NaPb18BiTe20 (cubic) | measured | unit cell a = 6.48 Å
MoB2 (P6/mmm, AlB2 (C32) type, boron-deficient, near 70 at.% B) | measured | unit cell c = 3.1 Å
ZrFe2 (Fd-3m, MgCu2 type (C15)) | measured | unit cell a = 7.04 Å
SrCo0.95Mo0.05O3 (P4/mmm, tetragonal perovskite, oxygen-deficient, O3-delta) | measured | unit cell a = 3.86 Å, c = 7.74 Å
Al0.0168Zn0.9832 (α, hexagonal, supersaturated solid solution) | measured | unit cell c = 4.98 Å
TiS1.5Te0.5 (P-3m1, CdI2 type) | measured | unit cell a = 3.5 Å, c = 5.96 Å
BaEu0.5Nb0.5O3 (perovskite, cubic or pseudocubic cell) | measured | unit cell a = 4.24 Å
CsIO3 (E2_1 (perovskite type), listed as cubic) | measured | unit cell a = 4.67 Å
KAlSi2O6 (high leucite, cubic, 898 K) | measured | unit cell a = 13.43 Å
PtP2 (Pa-3, C2) | measured | unit cell a = 5.7 Å
CsCl (simple cubic) | measured | unit cell a = 4.11 Å
PbCrO4 (tetragonal, high-temperature form, stable above 783 °C) | measured | unit cell a = 6.74 Å, c = 13.97 Å
Mg24Y5 (β (bcc), precipitate in Mg alloy matrix) | measured | unit cell a = 11.3 Å
GaN (P63mc, wurtzite, relaxed, strain-free) | measured | unit cell c = 5.18 Å
Ca5(PO4)3Cl (chlorapatite) | measured | unit cell a = 9.6 Å, c = 6.78 Å
LiTaO3 (R3c, melt Ta/Li ratio 1.000, 298 K) | measured | unit cell a = 5.15 Å, c = 13.78 Å